When K4P4O12(H2O)4 (I-4) is measured, the unit cell is a = 9.061 Å, c = 10.284 Å. When Ni2MnAl (B2/L21, 298 K) is measured, the unit cell is a = 5.821 Å. When Pb3SeO5 (orthorhombic) is measured, the unit cell is c = 5.745 Å. When LiBi(MoO4)2 (I41/a, H0_4 type) is measured, the unit cell is a = 5.24 Å, c = 11.52 Å. Researchers measured Tb(OH)2Cl (1s monoclinic) and found that its unit cell is b = 3.68 Å. When Ag8SnSe6 (orthorhombic) is measured, the unit cell is b = 7.824 Å. When Sn (white tin, tetragonal) is measured, the unit cell is a = 5.831 Å, c = 3.182 Å. Researchers measured FeNd2B3 (R-3m, powder) and found that its unit cell is a = 5.463 Å, c = 24.281 Å. When Cr3C2 is measured, the unit cell is a = 11.47 Å, b = 5.54 Å, c = 2.83 Å. When Al2FeTi (Fm-3m, Th6Mn23 type) is measured, the unit cell is a = 12.038 Å. Researchers measured MnBe(PO4)(OH) (väyrynenite) and found that its unit cell is a = 5.404 Å, b = 14.514 Å, c = 4.705 Å. Researchers measured LaTl (Pm-3m, B2) and found that its unit cell is a = 3.936 Å. Researchers measured Li2Al2Si3O10 (P6222, high-quartz solid solution) and found that its unit cell is a = 5.238 Å, c = 5.472 Å. When VN (Fm-3m, NaCl type) is measured, the unit cell is a = 4.134 Å. When Ge2Te3 (hP30) is measured, the unit cell is a = 4.17 Å. When Cu3Pt (Fm-3m) is measured, the unit cell is a = 3.702 Å. When (H3O)Fe3(SO4)2(OH)6 (hydronium jarosite, synthetic) is measured, the unit cell is a = 7.355 Å. When InSe (rhombohedral) is measured, the unit cell is c = 24.85 Å. Researchers measured GdSrAlO4 (I4/mmm, K2NiF4 type) and found that its unit cell is a = 3.701 Å, c = 12.362 Å. Researchers measured SiO2 (low-temperature quartz) and found that its unit cell is a = 4.91 Å, c = 5.41 Å. Researchers measured BaThO3 (perovskite, monoclinic pseudocubic cell, 8 formula units) and found that its unit cell is a = 8.985 Å. When Ti7O13 (triclinic Magneli phase, triclinic, alpha 66.70, beta 57.12, gamma 108.50 deg) is measured, the unit cell is a = 5.537 Å, b = 7.132 Å, c = 38.151 Å. Researchers measured Cu6Pb2AgBi11S22 (paderaite) and found that its unit cell is a = 28.44 Å, b = 3.95 Å, c = 17.55 Å. Researchers measured Rb2MnF6 (powder, hexagonal, form listed for below 40 C) and found that its unit cell is a = 5.86 Å, c = 9.5 Å. When LiCoGaF6 (P42/mnm, trirutile) is measured, the unit cell is c = 9.118 Å. When BaAl2Si2O8 (celsian) is measured, the unit cell is a = 8.63 Å, b = 13 Å. When UMn2Ge2 (I4/mmm, ThCr2Si2 type) is measured, the unit cell is a = 3.993 Å, c = 10.809 Å. Researchers measured V2O5 (orthorhombic) and found that its unit cell is a = 11.51 Å, b = 3.563 Å, c = 4.369 Å. When HoVO3 (orthorhombic perovskite, Pbnm, 298 K) is measured, the unit cell is a = 5.278 Å, b = 5.601 Å, c = 7.573 Å. Researchers measured FeSn (P6/mmm, CoSn type (B35)) and found that its unit cell is a = 5.3 Å, c = 4.449 Å. When CeLi2P2 (P-3m1, anti-Ce2O2S (La2O3) type) is measured, the unit cell is a = 4.189 Å, c = 6.834 Å. Researchers measured ZrO2 (tetragonal, face-centred cell (distorted fluorite)) and found that its unit cell is a = 5.08 Å, c = 5.17 Å.